Reported measurements

By experiment, one obtains for CuAlS2 (I-42d, chalcopyrite) an optical gap of 3.5 eV.
By experiment, one obtains for Ag2Ga2SiSe6 (150 K) an optical gap of 2.1 eV.
By experiment, one obtains for BaTiO3 (ferroelectric perovskite, light polarised parallel to c, along c, 298 K) an optical gap of 3.4 eV.
Measurements on ZnO (P63mc, film, wurtzite, electrodeposited, polycrystalline, 3 drops ZnO suspension, annealed 300 C in air, transmittance and reflectance spectra) yield an optical gap of 3.3 eV.
By experiment, one obtains for PbBi2O6 (PbSb2O6 type, diffuse reflectance) an optical gap of 1.9 eV.
Measurements on ZnO (film, Al-doped (AZO), 1 layer, about 60-68 nm thick, optical absorption edge) yield an optical gap of 3.3 eV.
Measurements on MgO (table mostly from optical gaps) yield an optical gap of 8.0 eV.
By experiment, one obtains for WSe2 (monolayer, A-exciton energy) an optical gap of 1.6 eV.
By experiment, one obtains for Sb2Te3 (degenerate p-type, lowest carrier concentration samples) an optical gap of 0.3 eV.
By experiment, one obtains for SiO2 (amorphous, approximate; varies with processing conditions, optical absorption) an optical gap of 9.0 eV.
Measurements on Yb2O3 (optical) yield an optical gap of 4.4 eV.
Measurements on SnO2 (film, spin coated, annealed at 470 C, Tauc plot) yield an optical gap of 3.7 eV.